Laboratory data

[experimental] Zn (P63/mmc, hcp (Mg type)): Young's modulus = 92.7 GPa
[experimental] GaN (hexagonal, Voigt average of measured single-crystal stiffnesses): Young's modulus = 305 GPa
[experimental] Be (I-70H grade, 298 K): Young's modulus = 287 GPa
[experimental] Cu (along [111]): Young's modulus = 190.25 GPa
[experimental] Si (film, heavily boron-doped p+ membrane): Young's modulus = 125 GPa
[experimental] TiO2 (density 4200 kg/m3, read from graph): Young's modulus = 273 GPa
[experimental] Ta: Young's modulus = 184.66 GPa
[experimental] Pd77.5Cu6Si16.5 (amorphous, melt-spun wire): Young's modulus = 87.8 GPa